Q: What refractive index has been measured for KAl7(NO3)4Cl2(OH)16(H2O)8 (at 589 nm, sveite, greatest principal value)?
A: 1.535.

Task: give the experimental result for Ca(UO2)2(AsO4)2(H2O)8 (at 589 nm, uranospinite, natural, uniaxial, water content variable, along c).
Answer: refractive index 1.56